{"formula": "Cu3(Fe(CN)6)2 (relative to iron metal, for Fe, 300 K)", "source": "experimental", "isomer shift [mm/s]": -0.18}
{"formula": "Fe3O4 (powder, A site, relative to alpha-Fe, in used catalyst, for Fe, 295 K)", "source": "experimental", "isomer shift [mm/s]": 0.34}
{"formula": "Ca1.5GdTh0.5ZrFe4O12 (Ia-3d, cubic garnet, relative to alpha-Fe, octahedral B site, for Fe)", "source": "experimental", "isomer shift [mm/s]": 0.396}
{"formula": "Ni0.99Au0.01 (relative to pure Au metal, for Au, 16 K)", "source": "experimental", "isomer shift [mm/s]": 5}
{"formula": "NiMnSb (relative to SnO2 source, for Sb)", "source": "experimental", "isomer shift [mm/s]": -7.6}
{"formula": "Co (dilute Au impurity in host (197Pt-doped), relative to Au metal, for Au, 4.2 K)", "source": "experimental", "isomer shift [mm/s]": 4.3}
{"formula": "Fe2O3 (powder, α (hematite), relative to α-Fe; residual phase in ZnO+10 at.% Fe2O3 ball-milled 16 h, for Fe, 298 K)", "source": "experimental", "isomer shift [mm/s]": 0.4}
{"formula": "Ni0.53Fe2.43O4 (spinel, against Fe metal; octahedral Fe3+ sextet, for Fe, 285 K)", "source": "experimental", "isomer shift [mm/s]": 0.32}
{"formula": "(Mg0.84Fe0.16)2SiO4 (β, wadsleyite, against Fe metal; minor Fe3+; quenched from 15.5 GPa, for Fe, 298 K)", "source": "experimental", "isomer shift [mm/s]": 0.27}
{"formula": "Mg0.44Fe0.20Ca0.36SiO3 (augite, against metallic iron, Fe2+ at M1 site, heated at 1000 C, for Fe, 77 K)", "source": "experimental", "isomer shift [mm/s]": 1.28}
{"formula": "InSb (relative to CaSnO3 source, for Sb, 4.2 K)", "source": "experimental", "isomer shift [mm/s]": -8.53}
{"formula": "CsI (129I, relative to ZnTe, for I, 80 K)", "source": "experimental", "isomer shift [mm/s]": -0.37}